Values from experiment

Measurements on YB12 (300 to 1300 K) yield a linear thermal expansion coefficient of 5.2 10⁻⁶/K.

Measurements on SrCeO3 (298 to 1000 K) yield a linear thermal expansion coefficient of 11.1 10⁻⁶/K.

By experiment, one obtains for AlN (P63mc, wurtzite) a linear thermal expansion coefficient of 4.013 10⁻⁶/K.

By experiment, one obtains for Mg2Al4Si5O18 (cordierite, mean) a linear thermal expansion coefficient of 1.7 10⁻⁶/K.

Measurements on Al2O3 (fiber) yield a linear thermal expansion coefficient of 8.5 10⁻⁶/K.

Measurements on MoSi2 (mean from room temperature to an upper limit within 1205-1508 C) yield a linear thermal expansion coefficient of 9 10⁻⁶/K.

By experiment, one obtains for TiC (Fm-3m, NaCl type, nominal 20-1000 C mean, from bond distances, 293 to 1273 K) a linear thermal expansion coefficient of 8 10⁻⁶/K.

By experiment, one obtains for S (monoclinic, 300 K) a linear thermal expansion coefficient of 80 10⁻⁶/K.

By experiment, one obtains for CsAlSiO4 (powder, ABW framework type zeolite, orthorhombic, along c, 293 to 1273 K) a linear thermal expansion coefficient of 47.46 10⁻⁶/K.

By experiment, one obtains for Yb (1000 K) a linear thermal expansion coefficient of 36.5 10⁻⁶/K.

Measurements on CaSiO3 (wollastonite, approximate) yield a linear thermal expansion coefficient of 6 10⁻⁶/K.

Measurements on Ti (774 K) yield a linear thermal expansion coefficient of 9.14 10⁻⁶/K.

By experiment, one obtains for GdIn3 (650 K) a linear thermal expansion coefficient of 20.5 10⁻⁶/K.

By experiment, one obtains for Pt0.678Rh0.322 (293 to 1473 K) a linear thermal expansion coefficient of 11.5 10⁻⁶/K.

Measurements on Ga (α, orthorhombic, 293 K) yield a linear thermal expansion coefficient of 18 10⁻⁶/K.

Measurements on SiO2 (amorphous, fused silica, 373 K) yield a linear thermal expansion coefficient of 0.51 10⁻⁶/K.

Measurements on Al2O3 (ceramic, 273 to 573 K) yield a linear thermal expansion coefficient of 6 10⁻⁶/K.

By experiment, one obtains for UO2 (297 to 3072 K) a linear thermal expansion coefficient of 11 10⁻⁶/K.

By experiment, one obtains for La (averaged over directions, 500 K) a linear thermal expansion coefficient of 6.8 10⁻⁶/K.

Measurements on LiB3O5 (smoothed by quadratic fit in temperature, along b, 773 K) yield a linear thermal expansion coefficient of 20.9 10⁻⁶/K.

Measurements on AlN (ceramic, purity above 97%, mean) yield a linear thermal expansion coefficient of 5.1 10⁻⁶/K.

Measurements on La0.9Sr0.1Ga0.8Mg0.2O2.85 (298 to 1073 K) yield a linear thermal expansion coefficient of 11.01 10⁻⁶/K.

Measurements on SiC (hexagonal, in the basal plane) yield a linear thermal expansion coefficient of 4.3 10⁻⁶/K.

Measurements on Cr0.944Fe0.051Mn0.005 (Cr-Fe5.5Mn0.5 taken as wt%, 298 K) yield a linear thermal expansion coefficient of 1 10⁻⁶/K.

Measurements on Bi (along c, 100 K) yield a linear thermal expansion coefficient of 15.7 10⁻⁶/K.

Measurements on ZrC (273 to 1273 K) yield a linear thermal expansion coefficient of 6.46 10⁻⁶/K.

By experiment, one obtains for Al2O3 (ceramic, sintered ceramic of density 3.8 g/cm3) a linear thermal expansion coefficient of 7.1 10⁻⁶/K.

Measurements on ZrMn(MoO4)3 (Pnma, ceramic, orthorhombic, bulk, 373 to 773 K) yield a linear thermal expansion coefficient of -4.7 10⁻⁶/K.

Measurements on W (Im-3m, A2, 273 to 773 K) yield a linear thermal expansion coefficient of 4.45 10⁻⁶/K.

By experiment, one obtains for Mo2C (along a, 273 to 1073 K) a linear thermal expansion coefficient of 4.9 10⁻⁶/K.

By experiment, one obtains for LiInS2 (along b, 293 K) a linear thermal expansion coefficient of 16.4 10⁻⁶/K.

Measurements on Au (fcc, 600 K) yield a linear thermal expansion coefficient of 15.4 10⁻⁶/K.